Experimental results

By experiment, one obtains for Fe (polycrystal, ingot iron, 99.9+% Fe) a shear modulus of 81.4 GPa.